Values from experiment

In the laboratory, GaAs (at 775 nm) shows a refractive index of 3.7. In the laboratory, Si (near the band gap, on its long-wavelength side, 300 K) shows a refractive index of 3.5. In the laboratory, LiTaO3 (typical value, along c, 303 K) shows a refractive index of 2.18. According to lab measurements, CdTe (at 20000 nm) has a refractive index of 2.63. In the laboratory, GaAs (at 546.1 nm) shows a refractive index of 4.02. According to lab measurements, KAl2(AlSi3O10)(OH)2 (C2/c, at 589 nm, muscovite, least principal value) has a refractive index of 1.565. According to lab measurements, Be2SiO4 (at 589 nm, phenacite, anisotropic crystal) has a refractive index of 1.65. According to lab measurements, SrAl(OH)F4(H2O) (at 589 nm, tikhonenkovite) has a refractive index of 1.456. According to lab measurements, BaSiO3 (at 589 nm, greatest principal value) has a refractive index of 1.678. In the laboratory, Fe (at 476.8 nm) shows a refractive index of 2.34. In the laboratory, Na6(SO4)2FCl (Fm-3m, at 589 nm, sulphohalite) shows a refractive index of 1.455. In the laboratory, FeO(OH) (at 589 nm, goethite, least principal value) shows a refractive index of 2.268. According to lab measurements, Mg2CO3(OH)2(H2O)3 (C2, at 589 nm, artinite, greatest principal value) has a refractive index of 1.556. According to lab measurements, Mg2SiO4 (at 589 nm, forsterite, least principal value, 298 K) has a refractive index of 1.635. According to lab measurements, PbNb4O11 (at 1064.2 nm, point group mm2, greatest principal value) has a refractive index of 2.3254. According to lab measurements, Ni (film, at 1120 nm, 298 K) has a refractive index of 2.63. In the laboratory, NaAlSi3O8 (P-1, at 589 nm, albite, single value for biaxial crystal) shows a refractive index of 1.53. In the laboratory, KNO3 (Pnma, at 589 nm, aragonite type, vibration along c, least principal value) shows a refractive index of 1.335. According to lab measurements, BaTiSi3O9 (at 589 nm, benitoite, single value listed) has a refractive index of 1.756. In the laboratory, Zr0.78Y0.38Pr0.06O2.22 (Fm-3m, at 582 nm, cubic fluorite, as grown, before vacuum annealing) shows a refractive index of 2.04. According to lab measurements, AlO(OH) (at 589 nm, diaspore, natural ore specimen, optical constants reported as atypical, least principal value) has a refractive index of 1.709. According to lab measurements, CaBa(CO3)2 (at 589 nm, along c) has a refractive index of 1.525. In the laboratory, ZnTe (at 2060 nm, 298 K) shows a refractive index of 2.71. In the laboratory, SnO2 (at 589 nm, cassiterite, in the basal plane) shows a refractive index of 2.003. In the laboratory, BaF2 (at 589 nm, cation coordination 8, mean if anisotropic) shows a refractive index of 1.475. According to lab measurements, CdTe (infrared) has a refractive index of 2.65. In the laboratory, Si (typical value) shows a refractive index of 3.5. According to lab measurements, KCl (at 250 nm) has a refractive index of 1.5897. In the laboratory, KInFe(CN)6 shows a refractive index of 1.6. According to lab measurements, H2O (P63/mmc, at 589 nm, hexagonal ice, along c) has a refractive index of 1.3105. In the laboratory, Mn5(SiO4)2(OH)2 (at 589 nm, alleghanyite, middle principal value) shows a refractive index of 1.78. In the laboratory, Rb2Cu(SO4)2(H2O)6 (at 434 nm, greatest principal value) shows a refractive index of 1.5148.